Laboratory data

[measured] Pb (for Pb): vacancy formation energy = 0.49 eV
[measured] Ag (fcc, for Ag): vacancy formation energy = 1.1 eV
[measured] Ag (near the melting point): vacancy formation energy = 1.09 eV
[measured] Si (approximate value, for Si): vacancy formation energy = 4 eV
[measured] Pb (Fm-3m, fcc): vacancy formation energy = 0.5 eV
[measured] Fe3Al (for Fe): vacancy formation energy = 1.2 eV
[measured] Ag: vacancy formation energy = 1.01 eV
[measured] Au: vacancy formation energy = 0.87 eV
[measured] Ge (approximate; assumes quenched-in defects are single vacancies): vacancy formation energy = 1.9 eV
[measured] Au (Fm-3m, fcc): vacancy formation energy = 0.96 eV
[measured] Pt (Fm-3m, fcc): vacancy formation energy = 1.49 eV
[measured] Pt: vacancy formation energy = 1.4 eV
[measured] Al (for Al): vacancy formation energy = 0.67 eV
[measured] CoSi2 (effective formation enthalpy, approximate): vacancy formation energy = 1.1 eV
[measured] Zn (hcp): vacancy formation energy = 0.54 eV
[measured] CoSi2 (vacancy species not identified; uncertainty 0.7 eV; assumes all thermal vacancies quenched in): vacancy formation energy = 1.1 eV